Experimental results

By experiment, one obtains for LiBi4Cl13 (α) a melting point of 224 °C. By experiment, one obtains for WCl5 a melting point of 244 °C. By experiment, one obtains for TaBr5 a melting point of 256 °C. Measurements on SbF3 (orthorhombic) yield a melting point of 292 °C.